Laboratory data

Task: give the experimental result for Na2SiO3 (298 K).
Answer: standard entropy 110 J/(mol K)